K0.5Na0.5NbO3 (ceramic, solidus temperature) | measured | melting point 1140 °C